Laboratory data

| composition | magnetic order, measured |
|---|---|
| FeV (Pm-3m, CuZn type, ordered state) | ferromagnetic |